Values from experiment

## C (R-3m, r-C (rhombohedral graphite))
Experimental results
density: 2.28 g/cm³

## Tl6Pb32As70S140 (enneasartorite, calculated from X-ray cell)
Experimental results
density: 5.1 g/cm³

## Rb2O4
Experimental results
density: 3.1 g/cm³

## BaCO3 (Pnma, witherite, approximate value)
Experimental results
density: 4.28 g/cm³

## AgSbSe2 (Fm-3m, halite)
Experimental results
density: 6.6 g/cm³

## Mg5.53Fe1.47Si8O22(OH)2 (Pnma, anthophyllite, from X-ray cell)
Experimental results
density: 3.111 g/cm³

## CsZnHoTe3 (orthorhombic, calculated from X-ray cell, 153 K)
Experimental results
density: 5.847 g/cm³

## VN (Fm-3m, B1)
Experimental results
density: 6.13 g/cm³